## EuF2 (cubic)
Measured results
unit cell: a = 5.85 Å

## TlVO3 (orthorhombic, KVO3 type)
Measured results
unit cell: a = 5.16 Å, b = 11.22 Å, c = 5.73 Å